composition	static permittivity (lab-measured)
BaTiO3 (tetragonal (4mm), clamped, along c)	110
Al2O3 (sapphire, lower of two directional values)	9.4